Measured properties

Se0.046Te0.954 (trigonal) by measurement -> band gap 0.4 eV
S (orthorhombic, 0 K) by measurement -> band gap 3.6 eV